Values from experiment

formula, source, size of the valence band offset [eV]
"GaN ((0001) face, sputtered polycrystalline ZnO on GaN(0001), type II, higher oxygen, with ZnO)", measured, 0.6
"Ge (with GaAs, Ge's edge is higher)", measured, 0.54
"ZnSe (varies up to 0.15 eV with processing, with GaAs)", measured, 0.96
"Ge ((110) face, Ge grown on ion-bombarded annealed GaAs at 425 C, with GaAs)", measured, 0.53
"GaAs (with Ge, Ge's edge is higher)", measured, 0.56
"LaAlO3 (with SiO2, LaAlO3's edge is higher)", measured, 2.5
"GaAs ((100) face, GaAs c(4x4) starting surface, Ge grown in As4, with Ge)", measured, 0.48
"CdS ((110) face, crystalline CdS on InP(110), with InP, InP's edge is higher)", measured, 0.77
"HfO2 (high-k gate stack on Si, with Si, Si's edge is higher)", measured, 3.04
"Ge ((110) face, Ge grown on ZnSe at 23 C, annealed at 300 C, with ZnSe)", measured, 1.52
"Lu2O3 (amorphous, film, about 1 nm interfacial silicon oxide, with Si, Si's edge is higher)", measured, 2.6
"Y2O3 (film, with Si, Si's edge is higher)", measured, 1.6
"GaAs (approximate value, with ZnSe, GaAs's edge is higher)", measured, 1
"MgO (film, MBE film, with GaN, GaN's edge is higher)", measured, 1.2
"Ge ((110) face, Ge grown on ZnSe, with ZnSe)", measured, 1.52
"GaN ((0001) face, with AlN)", measured, 0.7
"GaN (recommended value from review, with AlN)", measured, 0.85
"GaAs ((100) face, MBE-grown c(2x8) initial GaAs surface, with Ge)", measured, 0.4
AlSb (with GaSb), measured, 0.45
"Si (strained Ge on Si(001), with Ge)", measured, 0.83
"CuInSe2 (unoxidised interface, with CdS, CuInSe2's edge is higher)", measured, 0.9
"Si ((001) face, 6 nm thick SiO2 film, with SiO2)", measured, 5
InAs (with GaSb), measured, 0.52
"GaSb (F-43m, zincblende, with InAs, GaSb's edge is higher, 295 K)", measured, 0.51